Measured properties

Rb2Ni(SO4)2(H2O)6 (at 718 nm, greatest principal value) was studied experimentally, and its refractive index equals 1.5017.
As measured, Cs2Pt(NO2)4Cl2 (isomer with Cl trans to NO2, middle principal value) is found to have a refractive index of 1.76.
BeAl2O4 (at 589 nm, chrysoberyl, natural mineral, indices variable, greatest principal value) was studied experimentally, and its refractive index equals 1.756.
As measured, SiO2 (amorphous, film, at 405 nm) is found to have a refractive index of 1.469.
Ca0.52Na0.48Al1.52Si2.48O8 (at 589 nm, labradorite, triclinic, middle principal value) was studied experimentally, and its refractive index equals 1.558.
ZnGeP2 (at 1600 nm, in the basal plane) was studied experimentally, and its refractive index equals 3.1666.
As measured, Cu0.24Ni0.76 (at 589.3 nm, composition converted from 75 vol% Ni) is found to have a refractive index of 2.01.
Al2Si2O5(OH)4 (at 589 nm, kaolinite, least principal value) was studied experimentally, and its refractive index equals 1.565.